In the laboratory, Hg0.74Cd0.26Te (film, 2e+16 carriers per cm³, acceptor, compensated p-type MBE layer, composition approximate, for Li) shows a defect level above the valence band of 8.3 meV.